Researchers measured Cs2S and found that its melting point is 520 °C.

When Pd (fcc) is measured, the melting point is 1550 °C.

When Na7Nb3Cl15 (incongruent) is measured, the melting point is 718 °C.

When Li2SO4 (Fm-3m, α) is measured, the melting point is 850 °C.